## IrHo3I3 (293 K)
Measured results
monoclinic angle β: 94.99 °

## NaGaP2O7 (NaFeP2O7 (II) type)
Measured results
monoclinic angle β: 111.98 °

## Sb2.16As0.84S2 (pääkkönenite)
Measured results
monoclinic angle β: 115.25 °

## CsB5H8O12 (P21/c setting)
Measured results
monoclinic angle β: 94.61 °

## I3Cl2AlCl4 (143 K)
Measured results
monoclinic angle β: 110.36 °

## Al5FeSi (β, monoclinic)
Measured results
monoclinic angle β: 91 °

## Se2I4(AsF6)2(SO2)
Measured results
monoclinic angle β: 93.2 °

## Al2O3 (monoclinic)
Measured results
monoclinic angle β: 103.83 °

## Ca2P2O7 (α)
Measured results
monoclinic angle β: 90.3 °

## MgTlPO4 (tridymite-like, monoclinic)
Measured results
monoclinic angle β: 91.91 °

## NaZn2(BH4)5 (powder, P21/c, 298 K)
Measured results
monoclinic angle β: 112.66 °

## (H3O)V(P2O7)
Measured results
monoclinic angle β: 105.86 °

## Pb5Sb8S17 (plagionite)
Measured results
monoclinic angle β: 107.33 °

## Na2CuFeF7 (monoclinic weberite variant)
Measured results
monoclinic angle β: 109.36 °

## MgSiO3 (clinoenstatite, 298 K)
Measured results
monoclinic angle β: 108.35 °

## Be3SiO4(OH)2 (sphaerobertrandite)
Measured results
monoclinic angle β: 106.09 °